Experimental results

Mn2SiO4 | measured | density 4.043 g/cm³
K2SO4 (orthorhombic, 293 K) | measured | density 2.665 g/cm³
Cs | measured | density 1.997 g/cm³
Cu (commercial purity, 1073 K) | measured | density 8.54 g/cm³
MoPt (approximate) | measured | density 15.7 g/cm³
Cu5FeS4 (bornite) | measured | density 5 g/cm³
CuPb4(SO4)O2(OH)4(H2O) (elyite, X-ray density) | measured | density 6.232 g/cm³
S (amorphous, μ (amorphous)) | measured | density 1.95 g/cm³
Bi (293 K) | measured | density 9.73 g/cm³
NaAlSiO4 (low nepheline, hexagonal, 293 K) | measured | density 2.62 g/cm³
Ca3Fe2(SiO4)3 (Ia-3d, andradite (garnet), calculated from unit cell, given as specific gravity) | measured | density 3.859 g/cm³
NbC (given as specific gravity) | measured | density 7.6 g/cm³